Measured properties

## RbBr (298 K)
Experimental results
bulk modulus: 12.2 GPa

## V2AlC
Experimental results
bulk modulus: 152 GPa

## Sr(N3)2
Experimental results
bulk modulus: 26 GPa

## Mn2Si2O6 (C2/c, clinopyroxene HP-C2/c, high-pressure phase)
Experimental results
bulk modulus: 88 GPa

## Zr(Mo0.5Fe0.5)2 (P63/mmc, polycrystal, C14 Laves, corrected for porosity)
Experimental results
bulk modulus: 164.2 GPa

## C (diamond, 298 K)
Experimental results
bulk modulus: 417 GPa

## Mg (isothermal)
Experimental results
bulk modulus: 35.4 GPa

## MnTiO3 (R3c, LiNbO3 structure (MnTiO3-II), isothermal, K' assumed 4)
Experimental results
bulk modulus: 158 GPa

## RbVO3 (linear P-V fit)
Experimental results
bulk modulus: 42.9 GPa

## Fe2SiO4 (Fd-3m, γ (spinel), adiabatic)
Experimental results
bulk modulus: 205 GPa

## MgSiO3 (R-3, akimotoite (ilmenite type), isothermal, 298 K)
Experimental results
bulk modulus: 210 GPa

## Ho (P63/mmc, hcp, 300 K)
Experimental results
bulk modulus: 40.2 GPa

## NaCl (from single-crystal elastic constants, 80 K)
Experimental results
bulk modulus: 26.4 GPa

## V3Ge (adiabatic, 298 K)
Experimental results
bulk modulus: 169.2 GPa

## NaAlSi2O6 (jadeite, adiabatic, 298 K)
Experimental results
bulk modulus: 143 GPa

## SrF2
Experimental results
bulk modulus: 74 GPa

## Ce3Bi4Pt3 (approximate, low-temperature limit (T to 0 K))
Experimental results
bulk modulus: 95 GPa

## Mg2SiO4 (Fd-3m, ringwoodite, adiabatic, hydrous with 2.20 wt% H2O)
Experimental results
bulk modulus: 155 GPa

## Mg2SiO4 (Fd-3m, γ (spinel))
Experimental results
bulk modulus: 184 GPa

## C (Fd-3m, diamond, isotopically enriched, 99.2% 13C)
Experimental results
bulk modulus: 442.9 GPa

## W (isothermal, 298 K)
Experimental results
bulk modulus: 308.4 GPa

## RbBr (Fm-3m, rocksalt, isothermal, from compiled elastic constants, 298 K)
Experimental results
bulk modulus: 13.23 GPa

## Si (adiabatic)
Experimental results
bulk modulus: 97.1 GPa

## Al (approximate average value)
Experimental results
bulk modulus: 75 GPa